Values from experiment

formula, source, activation energy of diffusion [eV]
"Ti (Im-3m, β, below about 1200 C, for Zr)", experimental, 1.5351
"Cu (for Cu, 913 to 1333 K)", experimental, 2.05